compound, source, unit cell
"Ba(UO2)2(PO4)2(H2O)8 (P4/nmm, metauranocircite)", experimental, "a = 6.96 Å, c = 16.9 Å"
BaCO3 (oP20), experimental, a = 5.31 Å
Nb2N (hcp), experimental, c = 4.956 Å
"Ar (Fm-3m, fcc, 40 K)", experimental, a = 5.311 Å